Reported measurements

[measured] Fe0.95O (Fm-3m, halite): density = 5.74 g/cm³
[measured] Ta4AlC3 (β, 413 MAX phase): density = 13.2 g/cm³